In the laboratory, KNbO3 (orthorhombic mm2, r42) shows a Pockels coefficient of 380 pm/V. In the laboratory, CuBr (cubic -43m, r41, unclamped) shows a Pockels coefficient of 0.85 pm/V. In the laboratory, Ag3AsS3 (at 633 nm, proustite, r22, unclamped) shows a Pockels coefficient of 1.05 pm/V. In the laboratory, HIO3 (at 633 nm, α, r41, clamped) shows a Pockels coefficient of 2.3 pm/V. According to lab measurements, LiNbO3 (r22, near-stoichiometric composition) has a Pockels coefficient of 9.89 pm/V. According to lab measurements, CdS (at 633 nm, r33, clamped) has a Pockels coefficient of 2.4 pm/V. In the laboratory, Sr0.6Ba0.4Nb2O6 (at 633 nm, r13, sign not determined) shows a Pockels coefficient of 37 pm/V. According to lab measurements, LiNbO3 (at 632.8 nm, 3m, r13, clamped) has a Pockels coefficient of 8.6 pm/V. According to lab measurements, LiNbO3 (at 1150 nm, effective r_c = r33 - (no/ne)^3 r13) has a Pockels coefficient of 19 pm/V. In the laboratory, CdS (greenockite, r13) shows a Pockels coefficient of 3.1 pm/V. In the laboratory, Bi4Ge3O12 (at 630 nm, cubic, r41) shows a Pockels coefficient of 0.95 pm/V. According to lab measurements, ZnS (at 633 nm, r41) has a Pockels coefficient of -1.6 pm/V.